Experimental results

According to lab measurements, LiNbO3 has a piezoelectric coefficient e22 of 2.394 C/m².

According to lab measurements, LiTaO3 has a piezoelectric coefficient e22 of 1.818 C/m².

According to lab measurements, LiNbO3 has a piezoelectric coefficient e22 of 2.45 C/m².